The bandgap is 3.54 eV for lithium orthothiostannate (Li4SnS4) and 0.78 eV for iron arsenide sulfide (FeAsS).